Experimental results

U (Cmcm, α, for U-U, 293 K) by measurement -> bond length 2.753 Å
IrHo3I3 (P21/m, shortest, for Ho-I, 293 K) by measurement -> bond length 3.133 Å
Pb2Bi2Se5 (film, hP9, for Pb-Se) by measurement -> bond length 3.02 Å
Cs2ZrF6 (average Zr-F, six-coordinate Zr, for Zr-F) by measurement -> bond length 2.04 Å
Nb3Cl8 (mean, face-capping inner Cl, for Nb-Cl) by measurement -> bond length 2.462 Å
Al2SiO5 (P-1, kyanite, mean, octahedral Al4 site, for Al-O) by measurement -> bond length 1.896 Å
MnCr2O4 (Fd-3m, spinel, for Mn-O) by measurement -> bond length 2.03 Å
LiAg2(NO2)3 (C2/c, shortest, to disordered nitrite, for Ag-N) by measurement -> bond length 2.154 Å
S2N2(SbCl5)2 (I-42d, for Sb-N) by measurement -> bond length 2.28 Å
Ca3CoRhO6 (R-3c, powder, for Rh-O, 298 K) by measurement -> bond length 2 Å
K4Re2OCl10(H2O) (tetragonal, for Re-O) by measurement -> bond length 1.86 Å
Eu3O4 (Pnma, CaFe2O4 type, shortest Eu(3+)-O distance, for Eu-O) by measurement -> bond length 2.236 Å
NaAlSi3O8 (P-1, low albite, mean distance, for Si-O, 300 K) by measurement -> bond length 1.61 Å
C (Fd-3m, diamond, for C-C) by measurement -> bond length 1.543 Å
Al2O3 (corundum, for Al-O) by measurement -> bond length 1.91 Å
SnWO4 (powder, β (cubic), spikecubes, micrometre-sized, for W-O) by measurement -> bond length 1.78 Å